The gap is 2.62 eV for Li₂MgSnSe₄ and 0 eV for LiSn.